Measured properties

| compound | cohesive energy [kJ/mol], experimental |
|---|---|
| Ti (0 K) | 467 |
| Rb (Im-3m, bcc, heat of sublimation) | 85.8 |
| Ti (standard enthalpy of atomisation at 298.15 K, 298 K) | 469.9 |
| Co (standard enthalpy of atomization, 298 K) | 428 |
| Bi (atomization enthalpy at 0 K, 0 K) | 210 |
| Ne (solid, sublimation enthalpy to atoms) | 2.14 |
| Be (enthalpy of atomization) | 321 |
| Ca (enthalpy of atomization) | 178.2 |
| Tc (P63/mmc, hcp, enthalpy of sublimation) | 650 |
| Fe (sublimation enthalpy at 25 C, 298 K) | 416 |
| Ca (enthalpy of atomisation at 25 C, 298 K) | 178 |
| Cd (sublimation enthalpy at 298 K, 298 K) | 112.8 |